Experiment gives CsCNS (thiocyanate, 298 K) a formation enthalpy of -50 kcal/mol.
Experiment gives KF (298 K) a formation enthalpy of -134 kcal/mol.